Ti₂Nb is a metal ($E_g$ = 0 eV).

Barium tetratitanate (BaTi₄O₉) ($E_g$ = 3.7 eV) is a wide-gap material.